AuMn has no band gap: it is a metal. Li2MnSnSe4 has a 2.03 eV band gap.